zirconium orthosilicate (ZrSiO4)
Band gap: 6.5 eV

ZrRuSi
Band gap: 0 eV